Measured properties

formula, source, unit cell
"HoPd3S4 (Pm-3n, powder, NaPt3O4 type)", experimental, a = 6.635 Å
Mg2SiO4 (β (modified spinel)), experimental, "a = 5.71 Å, b = 11.45 Å, c = 8.248 Å"
"LaSbTe3 (R-3m, Bi2Te2S type)", experimental, c = 30.4 Å
"PbSe (film, tangential, 435 nm epitaxial layer on KCl(100), 0.10% strain)", experimental, a = 6.131 Å
Ag5SbS4 (stephanite), experimental, b = 12.45 Å
"AlPO4 (P3121, low-quartz)", experimental, c = 10.93 Å
"AuTi3 (Pm-3n, A15)", experimental, a = 5.094 Å
ThSiO4 (huttonite), experimental, "a = 6.776 Å, b = 6.965 Å, c = 6.498 Å"
"MnTe (F-43m, α, zinc blende, 298 K)", experimental, a = 6.338 Å
"KNi5P6B6O23(OH)13 (cubic, 100 K)", experimental, a = 13.467 Å
"RbNaO (P4/nmm, anti-PbFCl)", experimental, "a = 4.093 Å, c = 6.531 Å"
"MnCl2(H2O)2 (monoclinic, CoCl2·2H2O type, 298 K)", experimental, a = 7.409 Å
"Ca8H2(PO4)6(H2O)5 (octacalcium phosphate, triclinic)", experimental, "a = 19.87 Å, c = 6.87 Å"
"LiN3 (monoclinic, 298 K)", experimental, "a = 5.63 Å, b = 3.32 Å, c = 4.98 Å"
"Cr4C (Fm-3m, D8_4 (cubic chromium carbide, usually called Cr23C6))", experimental, a = 10.638 Å
"La0.7Sr0.3MnO3 (powder, orthorhombic perovskite, Pnma setting, 298 K)", experimental, "a = 5.451 Å, b = 7.739 Å, c = 5.498 Å"
CuFe(OH)(H2O)4(SO4)2 (guildite), experimental, "a = 9.786 Å, b = 7.134 Å, c = 7.263 Å"
"La2C3 (I-43d, Pu2C3 type)", experimental, a = 8.818 Å
AlO(OH) (boehmite (lepidocrocite type)), experimental, "a = 2.868 Å, b = 12.227 Å, c = 3.7 Å"
"LaMnO3.127 (orthorhombic, GdFeO3 type, Pnma setting, 25.4% Mn4+)", experimental, "a = 5.53 Å, b = 7.794 Å"
"Mn3Sn (P63/mmc, Ni3Sn (D0_19) type, Mn-saturated at 490-640 C)", experimental, "a = 5.665 Å, c = 4.533 Å"
Be2B3 (tetragonal), experimental, "a = 7.25 Å, c = 8.46 Å"
Zn4Na4(P4O12)3 (I-43d), experimental, a = 14.58 Å
Rb2S5 (orthorhombic), experimental, "a = 6.837 Å, b = 17.845 Å, c = 6.633 Å"
"Mo2Zr (Fd-3m, MgCu2 type, 68 wt% Mo alloy annealed at 1350 C for 150 h)", experimental, a = 7.53 Å
"PtTl (P6/mmm, CoSn type (B35))", experimental, "a = 5.61 Å, c = 4.65 Å"
K2Au2Sn2S6 (tetragonal), experimental, "a = 7.968 Å, c = 19.2 Å"
Na4SnSe4 (tetragonal), experimental, c = 7.268 Å
AlMoP2O9 (P4/ncc), experimental, "a = 8.18 Å, c = 8.697 Å"
Cs2Mo7O22, experimental, "a = 21.54 Å, b = 5.537 Å, c = 18.91 Å"
Mn5O8 (Mn5O8 type), experimental, "a = 10.347 Å, b = 5.724 Å, c = 4.852 Å"
"(H3O)Al3(SO4)2(OH)6 (R-3m, schlossmacherite, synthetic hydronium alunite)", experimental, "a = 7.005 Å, c = 17.114 Å"